Reported measurements

Sc(NO3)3(H2O)4 (monoclinic) | lab-measured | monoclinic angle β 98 °
Pr3Cl(SiS4)2 | lab-measured | monoclinic angle β 97 °
LiAl(SiO3)2 (spodumene, diopside type) | lab-measured | monoclinic angle β 110 °
K2GaAs2 (monoclinic) | lab-measured | monoclinic angle β 110 °
SiO2 (moganite) | lab-measured | monoclinic angle β 90 °
CuO (tenorite, 299 K) | lab-measured | monoclinic angle β 99 °
S (monoclinic, 298 K) | lab-measured | monoclinic angle β 97 °
Cs2(UO2)2V2O8(H2O)1 (margaritasite) | lab-measured | monoclinic angle β 106 °
CsGaHP3O10 (monoclinic, first of two monoclinic modifications) | lab-measured | monoclinic angle β 109 °
PrPO4 (monazite) | lab-measured | monoclinic angle β 104 °
HoIr3B2 (ErIr3B2 type) | lab-measured | monoclinic angle β 91 °
CaVF5 (CaCrF5 type) | lab-measured | monoclinic angle β 116 °
TlCrP2O7 (NaFeP2O7 (I) type) | lab-measured | monoclinic angle β 106 °
(NH4)3H(SO4)2 (letovicite) | lab-measured | monoclinic angle β 102 °
K0.8Mg0.7Fe1.4Al0.4Si3.6O10(OH)2 (celadonite) | lab-measured | monoclinic angle β 100 °
TlAsS2 (monoclinic) | lab-measured | monoclinic angle β 104 °